formula, source, superconducting temperature [K]
"Tl2Ba2Ca2Cu3O10 (ceramic, 2223, tetragonal, diamagnetic onset; annealed 10 h at 750 C in sealed evacuated quartz; nominal Tl1.7Ba2Ca2.3Cu3Oz)", experimental, 126
"Bi2La0.25Pr0.25Ca2.5Cu2O8 (ceramic, 2212, resistive onset, sintered in O2, oxygen content not determined)", experimental, 65
MoC, experimental, 9.8
"YBa2Cu3O7 (orthorhombic, resistive transition)", experimental, 90
Bi2Sr2CaCu2O8 (perovskite layers), experimental, 92
"YBa2Cu3O7.03 (approximate, oxygenated at 10-30 MPa O2, transition width about 4 K)", experimental, 91
"DyNi2B2C (approximate, zero field, warming after field cycle)", experimental, 6.5
"BaPb0.76Bi0.24O3 (perovskite, onset, transition width 1.8 K)", experimental, 12
"Sr3Cu2O5 (excess oxygen, O5+delta)", experimental, 100
"Nb3Ge (Pm-3n, A15, midpoint, neutron irradiated to 0.75e19 n/cm2, disordered)", experimental, 13
"Sn (film, oxygen-doped during evaporation, 300 A thick, on sapphire, sample Sn2)", experimental, 4
AgMo6S8 (rhombohedral Chevrel phase), experimental, 7.5